Experimental results

composition, source, unit cell
"Rb0.27WO3 (P63/mcm, powder, hexagonal tungsten bronze)", measured, "a = 7.39 Å, c = 7.54 Å"